Laboratory data

Experiments find that Mg (P63/mmc, hcp, 99.9% Mg) has a unit cell of a = 3.208 Å, c = 5.21 Å.
Experiment gives Sc2FeRu2.04Ir2.96B2 (P4/mbm, 298 K) a unit cell of a = 9.38 Å, c = 3.002 Å.
Experiment gives MgFe2O4 (Fd-3m, magnesioferrite, cubic spinel) a unit cell of a = 8.375 Å.
Experiment gives KAgCO3 a unit cell of a = 20.23 Å, b = 5.75 Å, c = 5.95 Å.
Experiments find that K2BaThO4 (Fm-3m, disordered NaCl type) has a unit cell of a = 5.375 Å.
Experiment gives Al2Si2O5(OH)4(H2O)2 (halloysite (10 A), two-layer monoclinic) a unit cell of a = 5.14 Å, b = 8.9 Å, c = 20.7 Å.
Experiment gives Bi3Sb0.8Pb0.2Sr4.1Ca3.9CuO15 (4441, monoclinic, oxygen content 15+delta) a unit cell of a = 22.14 Å, b = 5.902 Å, c = 19.91 Å.
Experiment gives AuGeAs (NiP2 type) a unit cell of a = 7.11 Å, b = 6.34 Å, c = 6.84 Å.
Experiments find that Rb2CsC60 (Fm-3m, fcc, cryolite structure) has a unit cell of a = 14.493 Å.
Experiment gives Nb3Pb (Pm-3n, Cr3Si type) a unit cell of a = 5.27 Å.
Experiment gives Bi4V2O11 (I4/mmm, γ, tetragonal, 885 K) a unit cell of a = 3.988 Å, c = 15.42 Å.
Experiment gives UIr (PbBi type, monoclinic) a unit cell of a = 5.62 Å, b = 10.59 Å, c = 5.6 Å.
Experiments find that Co2TiO4 (Fd-3m) has a unit cell of a = 8.448 Å.
Experiments find that CdSe0.60Te0.40 (F-43m, powder, sphalerite) has a unit cell of a = 6.26 Å.
Experiment gives NaIn(WO4)2 (wolframite type) a unit cell of a = 10.07 Å, b = 5.8 Å, c = 5.03 Å.
Experiments find that KTlO2 (R-3m, CsCl2I type) has a unit cell of a = 3.427 Å.